Measured properties

Experiments find that TiO2 (P42/mnm, film, rutile, 1 N load, gas-stabilized plasma sprayed coating, oxygen-deficient, 3.4% porosity) has a microindentation hardness of 10 GPa.
Experiment gives ScSi1.66 (load 0.5-1.0 N, 293 K) a microindentation hardness of 9 GPa.
Experiments find that TiO2 (ceramic, load 0.49 N, hot-pressed at 1723 K, fired at 1473 K) has a microindentation hardness of 11 GPa.
Experiment gives Mg2Si (Fm-3m, 1-h long-time hardness, 573 K) a microindentation hardness of 1.8 GPa.
Experiment gives TbB4 (298 K) a microindentation hardness of 19 GPa.
Experiments find that HfO2 (1373 K) has a microindentation hardness of 2.5 GPa.
Experiment gives CrB2 a microindentation hardness of 21 GPa.
Experiment gives AlN a microindentation hardness of 11 GPa.
Experiments find that Si3N4 (polycrystal) has a microindentation hardness of 16 GPa.
Experiments find that HfO2 (293 K) has a microindentation hardness of 7.7 GPa.
Experiments find that VSi2 has a microindentation hardness of 11 GPa.
Experiments find that SiC (approximate value) has a microindentation hardness of 28 GPa.
Experiments find that TiO has a microindentation hardness of 10 GPa.
Experiment gives TiO2 (P42/mnm, rutile, load 0.98 N) a microindentation hardness of 6 GPa.
Experiments find that Al2O3 (ceramic, approximate typical value, fine-grain, high-purity, porosity <1%, load 0.1-2.5 kg) has a microindentation hardness of 19 GPa.
Experiment gives AlAs (F-43m, sphalerite, 50 g load) a microindentation hardness of 5 GPa.
Experiment gives AgGaTe2 a microindentation hardness of 2.6 GPa.
Experiment gives ZrN (film, PVD coating, 1-4 um thick) a microindentation hardness of 22 GPa.
Experiments find that TiO2 has a microindentation hardness of 9.3 GPa.
Experiments find that ZrN (Berkovich indenter, 2 N load) has a microindentation hardness of 21 GPa.
Experiment gives Mo2B5 (load 1 N, 298 K) a microindentation hardness of 30 GPa.
Experiments find that Al38.7O60.6Ti0.7 (amorphous, film, as-deposited by electron-beam evaporation) has a microindentation hardness of 9.7 GPa.
Experiments find that Ga2O3 (C2/m, (001) face, β) has a microindentation hardness of 10 GPa.
Experiment gives CrN (film, PVD coating, 1-7 um thick) a microindentation hardness of 20 GPa.
Experiments find that FeSi2 (Cmce, β, load 0.5 N) has a microindentation hardness of 13 GPa.
Experiment gives ZrC (cubic face-centered) a microindentation hardness of 29 GPa.
Experiment gives Si3N4 a microindentation hardness of 17 GPa.
Experiments find that MnO (353 K) has a microindentation hardness of 2 GPa.
Experiment gives TiN (film, as-deposited arc coating on WC-Co) a microindentation hardness of 28 GPa.
Experiment gives Y2O3 (293 K) a microindentation hardness of 7.2 GPa.
Experiments find that ZrC0.97 has a microindentation hardness of 26 GPa.
Experiment gives ZrN a microindentation hardness of 16 GPa.